Reported measurements

formula & method & magnetic order \\
\hline
TmCu2Si2 (I4/mmm, ThCr2Si2 type) & experiment & antiferromagnetic \\
FeV2O4 (I41/amd, spinel, tetragonal, canted, below about 60 K) & experiment & ferrimagnetic \\
AgCrSe2 (ferromagnetic Cr layers coupled antiferromagnetically) & experiment & antiferromagnetic \\
MnSeO4 (both modifications) & experiment & antiferromagnetic \\